As measured, P (yellow (white) phosphorus, 298.15 K) is found to have a heat capacity of 23.84 J/(mol K).
Ta (298 K) was studied experimentally, and its heat capacity equals 26.2 J/(mol K).
Ca (Fm-3m, fcc) was studied experimentally, and its heat capacity equals 25 J/(mol K).
Ni (293 K) was studied experimentally, and its heat capacity equals 26.17 J/(mol K).
As measured, SbCl3 (298.15 K) is found to have a heat capacity of 110.5 J/(mol K).
As measured, NbO (NaCl type with ordered vacancies, from fit to enthalpy data measured at 420-1702 K, 298.15 K) is found to have a heat capacity of 41.112 J/(mol K).
As measured, Cr2O3 (293 K) is found to have a heat capacity of 110 J/(mol K).
As measured, NaCl (290 K) is found to have a heat capacity of 49.2 J/(mol K).
NiS (mean over 0-100 C, 273 to 373 K) was studied experimentally, and its heat capacity equals 48.64 J/(mol K).
As measured, CaO (Fm-3m, B1, 298 K) is found to have a heat capacity of 42.8 J/(mol K).
V2O3 (R-3c, corundum structure, 300 K) was studied experimentally, and its heat capacity equals 103.9 J/(mol K).
As measured, RbF (283 K) is found to have a heat capacity of 50.2 J/(mol K).